| compound | static permittivity, experimental |
|---|---|
| SmTaTi0.9Zr0.1O6 (ceramic, microwave) | 35.8 |